Measured properties

Mo (polycrystal, commercial-purity tube, vacuum annealed 1200 C 2 h) was studied experimentally, and its Vickers hardness equals 187 kgf/mm².